Experimental results

Ca (α, 298 K) | lab-measured | heat capacity 26.28 J/(mol K)